{"formula": "BaAl2O4 (nepheline type)", "source": "experimental", "melting point [°C]": 1830}